When Na0.42Ca0.58Al1.58Si2.42O8 (plagioclase, along [011]) is measured, the longitudinal speed of sound is 6.5 km/s.
When CaSO4(H2O)2 (gypsum) is measured, the longitudinal speed of sound is 5.8 km/s.
Researchers measured Be3Al2Si6O18 (beryl, along theta=36 deg, phi=0 deg) and found that its longitudinal speed of sound is 9.8 km/s.
When Ge (along [111]) is measured, the longitudinal speed of sound is 5.5 km/s.
When Al2O3 (α, along [001]) is measured, the longitudinal speed of sound is 11 km/s.
When TiO2 (298 K) is measured, the longitudinal speed of sound is 9.2 km/s.
When C (graphite, along c) is measured, the longitudinal speed of sound is 4 km/s.
When Mg (bulk (plate) velocity) is measured, the longitudinal speed of sound is 5.8 km/s.
Researchers measured ZnO (zincite) and found that its longitudinal speed of sound is 6.4 km/s.
Researchers measured Ge (Fd-3m, diamond, along [100]) and found that its longitudinal speed of sound is 4.9 km/s.
When TiO2 (along [100]) is measured, the longitudinal speed of sound is 8 km/s.
Researchers measured W (isotropic average from single-crystal elastic constants, 300 K) and found that its longitudinal speed of sound is 5.2 km/s.